Laboratory data

LaCo(BO2)5 (mean in BO4 tetrahedra, for B-O) | lab-measured | bond length 1.5 Å
BN (layer lattice, for B-N) | lab-measured | bond length 1.45 Å
Sr1.9Eu0.1Si5N8 (Pmn21, mean, Sr/Eu2 site, seven N, for Sr-N) | lab-measured | bond length 2.811 Å
NH3B3H7 (P21/c, low-temperature form, shortest B-B side of the B3 triangle, for B-B, 193 K) | lab-measured | bond length 1.744 Å
Mg2Si2O6 (Pbca, orthopyroxene, shortest M1-O bond (O2A), for Mg-O) | lab-measured | bond length 2.006 Å
SiO2 (amorphous, glass, for Si-O) | lab-measured | bond length 1.62 Å
NaN3 (R-3m, β, for Na-N) | lab-measured | bond length 2.51 Å
Zn(S3N2O2)2(AsF6)2(SO2)2 (P21/c, O(2) site, for Zn-O) | lab-measured | bond length 2.03 Å
Hf (to 6 neighbours in adjacent layers, for Hf-Hf, 298 K) | lab-measured | bond length 3.127 Å
UAu2Si2 (I4/mmm, ThCr2Si2 type, for U-Au) | lab-measured | bond length 3.322 Å
Li2O (fluorite type, for Li-O) | lab-measured | bond length 2 Å
GdPt2Si2 (I4/mmm, ThCr2Si2 type, for Pt-Si) | lab-measured | bond length 2.4 Å
Mn3Al2Si3O12 (Ia-3d, spessartine, mean over SiO4 tetrahedron, for Si-O) | lab-measured | bond length 1.636 Å
Ni0.25Pt3O4 (for Pt-Pt) | lab-measured | bond length 2.8 Å
Cu2P4O12 (C2/c, mean M-O distance, first of two six-coordinated cation sites, for Cu-O) | lab-measured | bond length 2.09 Å
Cu60Zr40 (amorphous, shorter of two subshells, for Cu-Cu) | lab-measured | bond length 2.52 Å
PtO2 (Pnnm, powder, β, CaCl2 type, four shorter bonds, for Pt-O) | lab-measured | bond length 1.98 Å
NH4H2PO2 (Cmme, for P-O) | lab-measured | bond length 1.52 Å
Th2N2S (P-3m1, Ce2O2S type, mean of 4 bonds, for Th-N) | lab-measured | bond length 2.41 Å
NPF2 (Cmc21, chain polymer, orthorhombic, cis-trans planar chain polymer, for P-F) | lab-measured | bond length 1.47 Å
Mg2SiO4 (olivine, average metal-oxygen distance, for Mg-O) | lab-measured | bond length 2.12 Å
Fe (amorphous, film, first peak of RDF(r), for Fe-Fe, 4.2 K) | lab-measured | bond length 2.55 Å
LiH3(SeO3)2 (Pc, Se(1)-O(1), for Se-O, 298 K) | lab-measured | bond length 1.76 Å
ErBO3 (C2/c, π, pseudowollastonite type, mean of four bonds, B1 site, for B-O, 293 K) | lab-measured | bond length 1.477 Å
TiSi2 (Fddd, TiSi2 type, for Ti-Si) | lab-measured | bond length 2.54 Å
Mg4Zn7 (C2/m, shortest, for Zn-Zn) | lab-measured | bond length 2.58 Å
Mn3O4 (spinel, for Mn-O) | lab-measured | bond length 2.05 Å
K2O (fluorite type, for K-O) | lab-measured | bond length 2.8 Å
NbF5 (C2/m, MoF5 type, monoclinic, terminal fluorine, for Nb-F) | lab-measured | bond length 1.77 Å
Co9S8 (Fm-3m, actual composition Co8.85S8, for Co-Co) | lab-measured | bond length 2.505 Å
RuB2 (oP6, for B-B) | lab-measured | bond length 1.77 Å
Lu (α, hP2, for Lu-Lu, 298 K) | lab-measured | bond length 3.434 Å